Q: What unit cell has been measured for KNb8O14?
A: a = 9.352 Å, b = 10.268 Å, c = 5.929 Å.

Q: What unit cell has been measured for Mg2(PO4)F (wagnerite)?
A: a = 11.957 Å, b = 12.679 Å, c = 9.644 Å.

Q: What unit cell has been measured for ZnGa2Se4 (I-4, defect chalcopyrite, structure uncertain, 298 K)?
A: a = 5.496 Å, c = 10.99 Å.

Q: What unit cell has been measured for Na2Te (cubic)?
A: a = 7.329 Å.